Laboratory data

Ce2Zr2O7 (Fd-3m) | lab-measured | unit cell a = 10.75 Å
Ca2MgWO6 (monoclinic perovskite, 298 K) | lab-measured | unit cell a = 5.43 Å, b = 5.55 Å, c = 7.72 Å